formula	unit cell (experimental)
TaCl4 (monoclinic)	a = 12.32 Å, b = 6.82 Å, c = 8.21 Å
Mg2BeAl2Si6O18 (polycrystal, cordierite, hexagonal cell, crystallised from glass at 1000 C, 2 h, 298 K)	a = 9.61 Å, c = 9.28 Å
AlSb (300 K)	a = 6.14 Å
Ti34Mn50V11Zr5 (P63/mmc, C14 Laves)	a = 4.91 Å, c = 8.06 Å
BaFe2TiSi2O9 (bafertisite)	a = 10.98 Å, b = 6.8 Å, c = 5.36 Å
Fe2CrAl (polycrystal, B2, doubled cell (2a0), twice the B2 subcell, 298 K)	a = 5.81 Å
KCrF3 (I4/mcm, powder, tetragonal perovskite, 298 K)	a = 6.05 Å, c = 8.02 Å
Li1.3Al0.3Ti1.7(PO4)3 (R-3c, powder, NASICON-type)	a = 8.51 Å, c = 20.86 Å